Task: give the experimental result for Y13.5Fe44.5B42 (relative to α-Fe, for Fe, 4.2 K).
Answer: isomer shift 0.14 mm/s

Q: What isomer shift has been measured for FeF3 (relative to Fe metal, for Fe, 298 K)?
A: 0.49 mm/s.

Task: give the experimental result for K0.9Na0.1Mg1.4Fe0.9Al4.4Si10.3O30 (osumilite, against Fe metal; octahedral Fe2+, for Fe, 298 K).
Answer: isomer shift 1.2 mm/s

Task: give the experimental result for ZrFe(CN)6 (relative to metallic iron, for Fe, 300 K).
Answer: isomer shift -0.13 mm/s